Measured properties

Measurements on (MgSO4)4(H2O)5 (at 589 nm, middle principal value) yield a refractive index of 1.53.
By experiment, one obtains for Ti (at 450 nm, thin-film databook value) a refractive index of 2.04.
Measurements on Si3N4 (bulk crystalline, 298 K) yield a refractive index of 2.1.
Measurements on CuInS2 (I-42d, at 2000 nm, roquesite, along c) yield a refractive index of 2.5918.
Measurements on YLiF4 (I41/a, at 1060 nm, tetragonal, in the basal plane) yield a refractive index of 1.454.
By experiment, one obtains for NH4H2PO4 (at 1064 nm) a refractive index of 1.5.
Measurements on CaCO3(H2O)6 (at 589 nm, middle principal value) yield a refractive index of 1.535.
Measurements on ZnSe (at 633 nm, cubic -43m) yield a refractive index of 2.6.
Measurements on InP (film, at 500 nm, evaporated layer) yield a refractive index of 3.5.
Measurements on NaF (at 4300 nm) yield a refractive index of 1.3073.
By experiment, one obtains for CdS (at 10000 nm) a refractive index of 2.226.
Measurements on Si (at 611 nm) yield a refractive index of 3.91.
Measurements on Fe(SO4)(OH)(H2O)2 (at 589 nm, butlerite, artificial, greatest principal value) yield a refractive index of 1.749.
Measurements on Te (at 5300 nm, trigonal, in the basal plane) yield a refractive index of 4.85.
By experiment, one obtains for CaMgSi2O6 (at 589 nm, diopside, greatest principal value) a refractive index of 1.695.
By experiment, one obtains for FeAsO4(H2O)2 (at 589 nm, scorodite, greatest principal value) a refractive index of 1.812.